Laboratory data

formula & method & resistivity [μΩ cm] \\
\hline
ZrN (Fm-3m, NaCl type, at liquid air temperature) & experiment & 3.97 \\
Pt0.826Rh0.174 (273 K) & experiment & 18.7 \\
Re (hcp, along c, 700 K) & experiment & 44.2 \\
Al (ideally pure, 200 K) & experiment & 1.65 \\
Cu0.977Al0.023 (alloy, composition converted from wt%, 400 K) & experiment & 5.37 \\
Cd (P63/mmc, hcp, 298 K) & experiment & 6.67 \\
Be (α hcp, 293 K) & experiment & 4 \\
Ce (Fm-3m, α, 24 K) & experiment & 3 \\
Ag (99.98% pure, 293 K) & experiment & 1.63 \\
Ce (P63/mmc, beta (dhcp), zero field, 84.5 K) & experiment & 69.65 \\
Ta (approximate, 293 K) & experiment & 13 \\
Cu (conductivity, conductor-grade wire, 293 K) & experiment & 1.79 \\
V (300 K) & experiment & 20.4 \\
Fe (wire for detector filaments, 293 K) & experiment & 10 \\
W (bcc) & experiment & 5.52 \\
AuAl2 (Fm-3m, C1) & experiment & 7.9 \\
Pt0.6857Pd0.3143 & experiment & 25 \\
Cr (293 K) & experiment & 13.03 \\
ThN (Fm-3m, rock salt) & experiment & 20 \\
Li (conductivity, rounded to integer) & experiment & 9.09 \\
Cu0.0464Ni0.9536 (300 K) & experiment & 12.9 \\
Cu3Au (disordered, phonon part only, 298 K) & experiment & 1.8 \\
Co (293 K) & experiment & 6.86 \\
Fe0.224Ni0.776 (78.5 wt% Ni, soft magnetic alloy) & experiment & 16 \\